formula & method & refractive index \\
\hline
InN (over 900-1200 nm) & experiment & 3.05 \\
Ag (at 584 nm) & experiment & 0.055 \\
Be3Al2Si6O18 (at 589 nm, beryl (emerald), synthetic crystal, greatest principal value) & experiment & 1.566 \\
Al (at 413.3 nm) & experiment & 0.523 \\
PbMoO4 (at 589 nm, wulfenite, least principal value) & experiment & 2.304 \\
ZnS (F-43m, at 5300 nm, zincblende) & experiment & 2.26 \\
SiO2 (amorphous, at 589 nm, commercial fused silica, 99.5% SiO2) & experiment & 1.458 \\
LiAlSi2O6(H2O) (at 589 nm, bikitaite, greatest principal value) & experiment & 1.523 \\
CaCl2 (at 589 nm, hydrophilite, least principal value) & experiment & 1.6 \\
KHo(SO4)2(H2O) (P21/c, at 591 nm, middle principal value, 298 K) & experiment & 1.575 \\
Ca2B6O11(H2O)13 (at 589 nm, inyoite, mean or unspecified direction, monoclinic) & experiment & 1.51 \\
KH2PO4 (at 589 nm, tetragonal, in the basal plane, 298 K) & experiment & 1.5093 \\
TiO2 (rutile, average over directions) & experiment & 2.71 \\
BeAl2O4 (Pnma, at 589 nm, chrysoberyl, middle principal value) & experiment & 1.747 \\
MgAl2O4 (Fd-3m, at 589 nm, spinel, red gem spinel) & experiment & 1.718 \\
CaMg0.82Fe0.18(CO3)2 (R-3, at 535 nm, dolomite, along c) & experiment & 1.5149 \\